Values from experiment

## Te (trigonal, 298 K)
Experimental results
elastic constant C11: 34.4 GPa

## SrO (298 K)
Experimental results
elastic constant C11: 170 GPa